Measured properties

- Na (bcc): melting point (measured) 371 K
- BaCl2 (beta): melting point (measured) 1235 K
- FeS (β): melting point (measured) 1468 K
- MgO: melting point (measured) 3100 K
- Zn (hcp): melting point (measured) 692 K
- Al (commercial purity, 99.7% Al): melting point (measured) 933 K
- GeS (Pnma, orthorhombic): melting point (measured) 938 K
- SnBr2 (rhombic): melting point (measured) 505 K
- Y2O3: melting point (measured) 2686 K
- GaCl2: melting point (measured) 445.55 K
- Cu2ZnSiSe4: melting point (measured) 1246 K
- CeO2: melting point (measured) 2900 K